Reported measurements

Experiment gives Bi12SiO20 (at 633 nm, r41) a Pockels coefficient of 4.4 pm/V. Experiment gives KH2PO4 (at 500 nm, r41) a Pockels coefficient of 8.6 pm/V.